composition	linear thermal expansion coefficient (experimental) [10⁻⁶/K]
Be12Nb (provisional smoothed values, 10% uncertainty, 1000 K)	16.8
ZrMo2O8 (cubic)	-4.9